Measured properties

CuCl (F-43m, zincblende, 4 K) | experimental | exciton binding energy 190 meV
GaAs | experimental | exciton binding energy 4.7 meV